Reported measurements

Task: give the experimental result for Pd (Fm-3m, fcc).
Answer: unit cell a = 3.888 Å

Task: give the experimental result for Ba2In2O5 (I4cm, tetragonal, intermediate high-temperature phase, existence disputed, 1198 to 1313 K).
Answer: unit cell a = 6.038 Å, c = 17.069 Å

Q: What unit cell has been measured for Sm2(SO4)3(H2O)8?
A: c = 18.364 Å.

Task: give the experimental result for FeTe2 (marcasite).
Answer: unit cell a = 5.265 Å, b = 6.268 Å, c = 3.874 Å

Q: What unit cell has been measured for BaMoO4 (I41/a, scheelite)?
A: a = 5.62 Å, c = 12.82 Å.

Q: What unit cell has been measured for Be13Ce?
A: a = 10.4 Å.

Q: What unit cell has been measured for Co (P63/mmc, hcp, 298 K)?
A: a = 2.506 Å, c = 4.069 Å.

Q: What unit cell has been measured for MoBe2 (P63/mmc, MgZn2 type)?
A: a = 4.443 Å, c = 7.29 Å.

Q: What unit cell has been measured for TiCu3 (β, Ae, phase stable above about 600 C)?
A: a = 2.59 Å, b = 4.53 Å, c = 4.35 Å.

Task: give the experimental result for Ag3AuSe2 (fischesserite).
Answer: unit cell a = 9.967 Å

Task: give the experimental result for Ti (Im-3m, β, bcc, high-temperature phase, above 882 °C).
Answer: unit cell a = 3.32 Å

Q: What unit cell has been measured for MnO (Fm-3m, room temperature or extrapolated to static limit)?
A: a = 4.44 Å.

Task: give the experimental result for KTa2O5F (tetragonal bronze).
Answer: unit cell a = 12.569 Å, c = 3.961 Å

Task: give the experimental result for FeSe0.82 (P4/nmm, powder, tetragonal PbO-type).
Answer: unit cell a = 3.769 Å, c = 5.486 Å

Q: What unit cell has been measured for Ag3I(NO3)2?
A: a = 7.53 Å, b = 12.47 Å, c = 7.86 Å.

Task: give the experimental result for Cu2Te (powder, hexagonal).
Answer: unit cell a = 12.605 Å, c = 21.75 Å